Experiments find that Gd4Sb3 (I-43d, anti-Th3P4 type) has a Curie temperature of 266 K. Experiments find that Eu0.44Co4Sb12 (Im-3, polycrystal, filled skutterudite) has a Curie temperature of 8 K. Experiments find that MnFe2O4 (spinel) has a Curie temperature of 575 K. Experiments find that SmFe5Co5Si2 (I4/mmm, ThMn12 type) has a Curie temperature of 850 K. Experiment gives Li0.5Fe1.5O4 (spinel) a Curie temperature of 943 K. Experiment gives Sr2FeMoO6 (double perovskite, ferrimagnetic, approximate) a Curie temperature of 415 K. Experiments find that Pt2F6 has a Curie temperature of 16 K. Experiment gives Gd5Si1.95Ge1.95Nb0.1 (monoclinic, approximate, minor Gd5Si3 impurity) a Curie temperature of 295 K.